Reported measurements

[measured] Al2O3 (ceramic, corundum): thermal conductivity = 20 W/(m K)
[measured] Si3N4 (amorphous, film, passivation layer, printed as SiN): thermal conductivity = 1.6 W/(m K)
[measured] Ga (alpha, along c, 293 K): thermal conductivity = 40.8 W/(m K)
[measured] KCl (typical value, depends on purity and specimen size, 0.6 K): thermal conductivity = 5 W/(m K)
[measured] AlN (film, 200 nm sputtered film on Si(100), through-thickness, 293 K): thermal conductivity = 1.83 W/(m K)
[measured] Pb (338 K): thermal conductivity = 32.7 W/(m K)
[measured] Lu1.94Yb0.06O3 (Ia-3, bixbyite, doped with 3% Yb, 303 K): thermal conductivity = 11 W/(m K)
[measured] SiC (6H, semi-insulating, in the basal plane, 600 K): thermal conductivity = 140 W/(m K)
[measured] Sc2O3 (ceramic, 117 K): thermal conductivity = 18.9 W/(m K)
[measured] Al (film, through-thickness, 101.5 nm film, converted from measured diffusivity with bulk heat capacity, 298 K): thermal conductivity = 226 W/(m K)
[measured] Al (99% pure, 373.15 K): thermal conductivity = 207.01 W/(m K)
[measured] ZrB2 (ceramic, hot pressed, 0.2 wt% C sintering aid, grain size 25 um, corrected to full density, 2373 K): thermal conductivity = 75 W/(m K)